Experiment gives Bi4Ge3O12 (cubic) a piezoelectric coefficient e14 of 0.0376 C/m².